Experimental results

Task: give the experimental result for MnSeO3(H2O)2 (P21/a setting).
Answer: monoclinic angle β 76.3 °

Task: give the experimental result for Pb2V2(VO)(PO4)4.
Answer: monoclinic angle β 117.03 °

Q: What monoclinic angle β has been measured for Be(PO3)2 (II)?
A: 106.73 °.

Task: give the experimental result for Fe2Al2(UO2)2(PO4)4(SO4)(OH)2(H2O)20 (coconinoite).
Answer: monoclinic angle β 105.7 °

Task: give the experimental result for Pu (powder, α, enriched to 99.9% 242Pu, 300 K).
Answer: monoclinic angle β 101.78 °

Task: give the experimental result for MgCl2(H2O)6 (bischofite).
Answer: monoclinic angle β 93.7 °

Task: give the experimental result for Ni4B3 (monoclinic mC28).
Answer: monoclinic angle β 103.32 °

Q: What monoclinic angle β has been measured for Sn4Pb4FeSb2S15 (incaite, pseudo-hexagonal layer of misfit structure)?
A: 90.28 °.